By experiment, one obtains for NbC0.82 (cubic, congruent, maximum of the system) a melting point of 3600 °C.
Measurements on Ca4LaF11 yield a melting point of 1460 °C.
Measurements on TiB2 (hexagonal) yield a melting point of 3200 °C.
By experiment, one obtains for SrSO4 (celestine, approximate) a melting point of 1600 °C.